Values from experiment

compound & method & piezoelectric coefficient d15 [pC/N] \\
\hline
Pb(Zn0.3333Nb0.6667)0.92Ti0.08O3 ([001]C-poled) & experiment & 159 \\
NH4B5O8(H2O)4 & experiment & 13 \\
PbTiO3 (ceramic, poled ceramic, 298 K) & experiment & 45 \\
PbMg0.2233Nb0.4467Ti0.33O3 (poled, small signal, laboratory grade) & experiment & 146.1 \\